formula & method & diffusion prefactor D0 [cm²/s] \\
\hline
Si (for H) & experiment & 0.0094 \\
Se (P3121, grey, hexagonal, for Se, in the basal plane, 425 to 488 K) & experiment & 100 \\